{"formula": "MgSn(OH)6 (Pn-3, schoenfliesite)", "source": "measured", "unit cell": "a = 7.76 Å"}
{"formula": "AlPO4 (hexagonal, 593 K)", "source": "measured", "unit cell": "a = 5.1 Å, c = 8.34 Å"}
{"formula": "SiC (P63mc, 6H, 300 K)", "source": "measured", "unit cell": "a = 3.08 Å, c = 15.17 Å"}
{"formula": "Ca6La4(GeO4)6 (apatite)", "source": "measured", "unit cell": "a = 9.84 Å, c = 7.21 Å"}